{"formula": "Ba0.4Na0.2NbO3 (orthorhombic mm2, constant strain, along a)", "source": "experimental", "static permittivity": 222}
{"formula": "SiO2 (amorphous, fused silica)", "source": "experimental", "static permittivity": 3.9}
{"formula": "BaTiO3 (film, coevaporated film, 18% loss)", "source": "experimental", "static permittivity": 130}
{"formula": "Gd2O3 (film, polycrystalline or ALD thin film)", "source": "experimental", "static permittivity": 8.9}
{"formula": "CaCO3 (R-3c, calcite, at 75 cm wavelength (about 400 MHz), in the basal plane)", "source": "experimental", "static permittivity": 8.5}
{"formula": "Si (diamond)", "source": "experimental", "static permittivity": 12}
{"formula": "Ba0.9Sr2.1ZnNb2O9 (ceramic, perovskite, microwave frequency)", "source": "experimental", "static permittivity": 40}
{"formula": "ZrSiO4 (I41/amd, zircon, 298 K)", "source": "experimental", "static permittivity": 8.8}
{"formula": "BaTiO3 (ceramic, initial permittivity at 1 MHz, 298 K)", "source": "experimental", "static permittivity": 1400}
{"formula": "BaTiO3 (unclamped, along a)", "source": "experimental", "static permittivity": 3700}
{"formula": "K0.1Na0.9Ba2Nb5O15 (along c, 298 K)", "source": "experimental", "static permittivity": 47}
{"formula": "HfO2 (film, 20 nm gate dielectric film)", "source": "experimental", "static permittivity": 11}
{"formula": "AlN", "source": "experimental", "static permittivity": 9.1}
{"formula": "Ca2Ti2O6 (film, pyrochlore, approximate, roughly constant up to 700 K, 298 K)", "source": "experimental", "static permittivity": 100}
{"formula": "BaLa3Ti2NbO12 (ceramic, at microwave frequency)", "source": "experimental", "static permittivity": 42.4}
{"formula": "LaAlO3 (perovskite, at microwave frequency)", "source": "experimental", "static permittivity": 23.4}
{"formula": "NH4H2AsO4 (unclamped, along c)", "source": "experimental", "static permittivity": 14}
{"formula": "BaTiO3 (tetragonal, constant stress, poled, eps33, along c)", "source": "experimental", "static permittivity": 1700}
{"formula": "NH4H2PO4 (free (unclamped), along c)", "source": "experimental", "static permittivity": 15.3}
{"formula": "CaZr0.6Ti0.4O3 (ceramic, at microwave frequency)", "source": "experimental", "static permittivity": 78}
{"formula": "Li3Mg2NbO6 (ceramic, microwave frequency)", "source": "experimental", "static permittivity": 16.8}
{"formula": "SiO2 (quartz, in the basal plane)", "source": "experimental", "static permittivity": 4.7}
{"formula": "GaAs", "source": "experimental", "static permittivity": 13.19}
{"formula": "MgO (Fm-3m)", "source": "experimental", "static permittivity": 9.65}